Measured properties

Pb2.22Cu0.19Sb1.17Bi0.62S5 (Pnma, at 640 nm, jaskolskiite, R2, higher of two polarisations) | experimental | reflectance 41 %